Laboratory data

When MgSO4(H2O)3 (at 589 nm, greatest principal value) is measured, the refractive index is 1.498.

When CaMgSi2O6 (at 589 nm, diopside, mean of principal indices) is measured, the refractive index is 1.69.

When K8CaSi10O25 (at 589 nm, hexagonal, in the basal plane) is measured, the refractive index is 1.548.

When Be3Al2(SiO3)6 (P6/mcc, at 589.3 nm, beryl, along c) is measured, the refractive index is 1.575.